Energy gap
- Ag3CuS2: 1.05 eV
- Cu2PbGeS4: 1.55 eV